BaZrF6 (β, average Zr-F, eight-coordinate Zr, for Zr-F) was studied experimentally, and its bond length equals 2.1 Å. As measured, Na2HP3O9 (O-H covalent bond of the acidic hydrogen, from crystal structure, for O-H) is found to have a bond length of 0.86 Å. VOSO4 (α (tetragonal), one short bond of distorted octahedron, for V-O) was studied experimentally, and its bond length equals 1.6 Å. SrCl2 (for Sr-Cl) was studied experimentally, and its bond length equals 3 Å. As measured, Xe (cF4, for Xe-Xe, 4.2 K) is found to have a bond length of 4.3 Å. As measured, Sr (Im-3m, γ, bcc, for Sr-Sr, 887 K) is found to have a bond length of 4.2 Å. Zn (for Zn-Zn) was studied experimentally, and its bond length equals 2.7 Å. As measured, H3BO3 (P-1, for B-O, 105 K) is found to have a bond length of 1.4 Å. As measured, MnCl2 (for Mn-Cl) is found to have a bond length of 2.6 Å. YBa2Cu3O6 (P4/mmm, ceramic, tetragonal, Cu(1)-O(1), shortest Cu-O, for Cu-O, 298 K) was studied experimentally, and its bond length equals 1.8 Å. As measured, SnCl2 (for Sn-Cl) is found to have a bond length of 2.7 Å. As measured, NiF2 (P42/mnm, rutile, mean over the MX6 octahedron, for Ni-F) is found to have a bond length of 2 Å. CdCl2 (CdX2 type, for Cd-Cl) was studied experimentally, and its bond length equals 2.7 Å. BaIrO3 (C2/m, 9R, Ir1-Ir2 in face-sharing octahedra, refined composition BaIrO2.94, for Ir-Ir) was studied experimentally, and its bond length equals 2.6 Å. SF6 (intramolecular bond in molecular crystal, for S-F) was studied experimentally, and its bond length equals 1.6 Å. As measured, CsH3(SeO3)2 (phase I, O(2)-H(2), for O-H, 298 K) is found to have a bond length of 1 Å. As measured, BaTiO3 (R3m, rhombohedral perovskite, three short bonds, approximate, below 183 K, for Ti-O) is found to have a bond length of 1.9 Å. B4H10 (P21/c, monoclinic, mean of terminal bonds, not bridging, for B-H, 123 K) was studied experimentally, and its bond length equals 1.1 Å. As measured, Mn4Al11 (δ, triclinic aP15, for Mn-Al) is found to have a bond length of 2.4 Å. As measured, ErP5O14 (C2/c, monoclinic II, mean over coordination polyhedron, for Er-O) is found to have a bond length of 2.3 Å. As measured, BiPd (α, for Pd-Pd) is found to have a bond length of 2.8 Å. As measured, BeP2 (for P-P) is found to have a bond length of 2.1 Å. As measured, Mg2Ge (Fm-3m, anti-fluorite, for Mg-Ge) is found to have a bond length of 2.8 Å. Zr2(OH)2(SO4)3(H2O)4 (shortest, to bridging OH, for Zr-O) was studied experimentally, and its bond length equals 2.1 Å.